Measured properties

[experimental] Mo (polycrystal, mean desorption energy from Arrhenius fit of surface lifetime, per adatom, for K, 930 to 1330 K): heat of adsorption = 2.53 eV
[experimental] W ((100) face, single adatom binding energy, derived from desorption field relative to W adatom, for Pt): heat of adsorption = 5.1 eV
[experimental] Pd ((100) face, initial heat, low coverage, for CO): heat of adsorption = 1.6 eV
[experimental] Ta (zero coverage, for CO): heat of adsorption = 5.8 eV
[experimental] Ag (binding energy of single adsorbed atoms, for Cd): heat of adsorption = 1.61 eV
[experimental] Ni ((100) face, binding energy relative to free O atom, for O): heat of adsorption = 5.4 eV
[experimental] Ni ((100) face, approximate value, physisorption, for Xe): heat of adsorption = 0.22 eV
[experimental] Mo (heat of desorption from pure surface, for Cs): heat of adsorption = 3 eV
[experimental] GaAs ((111) face, desorption energy, chemisorbed Ga, for Ga): heat of adsorption = 2.48 eV
[experimental] BN (hexagonal, differential heat, limit of zero coverage, for CFCl3, 240.9 K): heat of adsorption = 0.2667 eV
[experimental] Ni ((100) face, extrapolated to zero coverage, for Na): heat of adsorption = 2.52 eV
[experimental] Re (polycrystal, per positive ion, desorbed as ion, low coverage, for K+): heat of adsorption = 2.33 eV
[experimental] BN (hexagonal, differential heat, limit of zero coverage, for CFCl3, 233.2 K): heat of adsorption = 0.2676 eV
[experimental] C (graphite, differential heat, limit of zero coverage, for C6H6, 308.2 K): heat of adsorption = 0.3747 eV
[experimental] Pd (approximate, dissociative adsorption, per H2 molecule, for H2): heat of adsorption = 1 eV
[experimental] W ((100) face, single adatom binding energy, derived from desorption field relative to W adatom, for W): heat of adsorption = 8 eV